According to lab measurements, In2S3 (film, Sn-doped, Sn:In 0.75%, direct, 300 nm thick, Tauc plot) has an optical gap of 2.78 eV.
In the laboratory, ZnSe (film, direct, sputtered film 170 nm thick, Tauc plot, 298 K) shows an optical gap of 2.59 eV.
In the laboratory, C60 (photoacoustic spectroscopy) shows an optical gap of 1.8 eV.
In the laboratory, Zn0.85Mg0.15O (P63mc, film, wurtzite, nominal target composition, UV-Vis transmission) shows an optical gap of 3.44 eV.
In the laboratory, TaON (powder, from absorption edge at 510 nm, macroporous inverse opal powder, independent of pore size, diffuse reflectance) shows an optical gap of 2.43 eV.
According to lab measurements, TiO2 (P42/mnm, film, rutile, indirect, gas-stabilized plasma sprayed coating, oxygen-deficient, 3.4% porosity, optical absorption edge) has an optical gap of 3.08 eV.
According to lab measurements, Ge19Te76In5 (film, transmission, 298 K) has an optical gap of 0.73 eV.
According to lab measurements, NiPS3 (monoclinic) has an optical gap of 1.6 eV.
According to lab measurements, Na0.776K0.024Ba0.2Nb0.72Sb0.08Ti0.2O3 (ceramic, UV-visible) has an optical gap of 3.25 eV.
According to lab measurements, Ag2In2GeS6 (100 K) has an optical gap of 2.04 eV.
In the laboratory, In2O3 (film, doped with 2 at% Eu (Eu/In), direct transition, Tauc plot) shows an optical gap of 4.1 eV.
In the laboratory, GaAs0.30P0.68N0.02 (film, nominal composition, annealed, on GaP(001), reflection/transmission absorption edge) shows an optical gap of 1.55 eV.
According to lab measurements, CdS (powder, diffuse reflectance Tauc plot) has an optical gap of 2.24 eV.
According to lab measurements, ZrO2 (film, approximate, yttria-stabilised, ultraviolet absorption) has an optical gap of 5.82 eV.
In the laboratory, GaAs (amorphous, film, flash-evaporated, annealed at 230 °C, spectrophotometry and PDS) shows an optical gap of 1.15 eV.
In the laboratory, C (amorphous, film, laser-ablated diamond-like carbon, 0.02 H per C, from (alpha E)^0.5 plot, Tauc plot) shows an optical gap of 1.0 eV.